Values from experiment

## Pb((Mg0.3333Nb0.6667)0.71Ti0.29)O3 (ceramic, perovskite, doped with 2.5 mol% Sm)
Experimental results
piezoelectric coefficient d33: 1510 pC/N

## BaTiO3 (ceramic)
Experimental results
piezoelectric coefficient d33: 100 pC/N

## K0.5Na0.5NbO3 (ceramic, perovskite, annealed 800 C for 2 h)
Experimental results
piezoelectric coefficient d33: 47 pC/N

## BaTiO3 (ceramic, poled, solid-state route, sintered at 1210 C, 2 um grains, 298 K)
Experimental results
piezoelectric coefficient d33: 419 pC/N

## Ba0.06Bi0.47Na0.47TiO3 (ceramic)
Experimental results
piezoelectric coefficient d33: 125 pC/N

## BaTiO3 (ceramic, poled ceramic, type B)
Experimental results
piezoelectric coefficient d33: 140 pC/N

## Ba0.917Ca0.083TiO3 (ceramic, poled, low signal, 298 K)
Experimental results
piezoelectric coefficient d33: 149 pC/N

## Bi0.6Pb0.4Fe0.6Ti0.4O3 (ceramic)
Experimental results
piezoelectric coefficient d33: 49.1 pC/N